Values from experiment

- Zn3As2 (300 K): density (measured) 5.53 g/cm³
- Mg3Si4O14H6 (10 Å phase): density (measured) 2.65 g/cm³